| formula | density [g/cm³], experimental |
|---|---|
| Be12Mn (298 K) | 2.4 |
| Ni (polycrystal, fcc) | 8.892 |
| SiO2 (C2/c, α-moganite) | 2.59 |
| AsS (realgar, specific gravity, natural mineral, 298 K) | 3.56 |
| K2Cu(SO4)2(H2O)6 (cyanochroite) | 2.22 |
| NdSF (P4/nmm, tetragonal PbFCl type) | 6.06 |
| TiAl3 | 3.35 |
| Zr7O9F10 (Pbam, X-ray density) | 4.59 |
| S (β (monoclinic)) | 1.982 |
| Te (403 K) | 6.213 |
| Al2(SO4)3(H2O)17 (P-1, alunogen) | 1.791 |
| Ni0.917Sn0.083 (furnace-cooled from 1273 K, 293 K) | 8.9 |
| Au4Al (cubic, X-ray density from lattice constant) | 16.38 |
| BeO (theoretical full density) | 3.008 |
| NaBO2 (hexagonal) | 2.464 |
| LaCl3 (Ce-doped scintillator) | 3.79 |